According to lab measurements, S (P21/c, β, monoclinic, mean, ordered S8 rings, for S-S) has a bond length of 2.0412 Å. According to lab measurements, (XeF5)2PdF6 (axial F, for Xe-F) has a bond length of 1.813 Å.